Reported measurements

Ce2C3 | measured | density 7 g/cm³
Te (crystalline) | measured | density 6.3 g/cm³